Measured properties

Q: What Young's modulus has been measured for Mo (bcc, 1273 K)?
A: 270 GPa.

Q: What Young's modulus has been measured for Bi?
A: 33 GPa.

Task: give the experimental result for Mo (polycrystal, 298 K).
Answer: Young's modulus 330 GPa

Task: give the experimental result for Si ((100) face, thin film cantilever, along [110], 298 K).
Answer: Young's modulus 163 GPa

Task: give the experimental result for Zn (293 K).
Answer: Young's modulus 92 GPa

Q: What Young's modulus has been measured for Al2O3 (film, thermally grown oxide scale on FeCrAl alloy, 298 K)?
A: 380 GPa.

Q: What Young's modulus has been measured for SiC (1503 K)?
A: 350 GPa.

Q: What Young's modulus has been measured for CrN (film, nanocrystalline arc-PVD coating on steel, 298 K)?
A: 390 GPa.

Q: What Young's modulus has been measured for MnO (polycrystal, cubic, polycrystal average from single-crystal data, 293 K)?
A: 173 GPa.

Q: What Young's modulus has been measured for Si (derived from measured elastic constants, along [110], 298 K)?
A: 169 GPa.

Q: What Young's modulus has been measured for Pt (99.9% purity, 293 K)?
A: 173 GPa.

Task: give the experimental result for Sm (R-3m, α-Sm type, 298 K).
Answer: Young's modulus 50 GPa

Task: give the experimental result for W (quasi-isotropic, 298 K).
Answer: Young's modulus 410 GPa

Task: give the experimental result for Ru.
Answer: Young's modulus 412 GPa

Q: What Young's modulus has been measured for MoSi2 (I4/mmm, tetragonal, sample density 6.041 g/cm3, about 97% dense)?
A: 389 GPa.

Task: give the experimental result for Mo (973 K).
Answer: Young's modulus 304 GPa

Task: give the experimental result for TiO2.
Answer: Young's modulus 289 GPa

Q: What Young's modulus has been measured for Er (P63/mmc, hcp, 300 K)?
A: 66 GPa.

Task: give the experimental result for Al (minimum over directions, along [100]).
Answer: Young's modulus 63 GPa

Q: What Young's modulus has been measured for SiC (film, 773 K)?
A: 404 GPa.

Q: What Young's modulus has been measured for Ti (673 K)?
A: 86 GPa.

Task: give the experimental result for Si (film, polysilicon, phosphorus-doped, deposited at 610 °C, annealed at 1040 °C).
Answer: Young's modulus 130 GPa

Task: give the experimental result for LiF (polycrystal, cubic, isotropic average from single-crystal data, 293 K).
Answer: Young's modulus 116 GPa

Q: What Young's modulus has been measured for SiO2 (amorphous, film)?
A: 77 GPa.